Experimental results

InP (n-type, with Au) | measured | Schottky barrier for electrons 0.41 eV
InP ((110) face, n-type, clean UHV-cleaved surface, with Au) | measured | Schottky barrier for electrons 0.5 eV
GaAs ((100) face, gallium-stabilized surface, with Ag) | measured | Schottky barrier for electrons 0.67 eV
In0.52Al0.48As (with Al) | measured | Schottky barrier for electrons 0.63 eV
Si (n-type; average where reported values spread, with Ag, 300 K) | measured | Schottky barrier for electrons 0.83 eV
GaAs (vacuum cleaved, with Be, 300 K) | measured | Schottky barrier for electrons 0.81 eV
GaAs (n-type, PtAs2 formed at interface by annealing Pt contact, with PtAs2, 298 K) | measured | Schottky barrier for electrons 0.87 eV
SiC (P63mc, film, 4H, n-type epitaxial layer, with Ni, 298 K) | measured | Schottky barrier for electrons 1.47 eV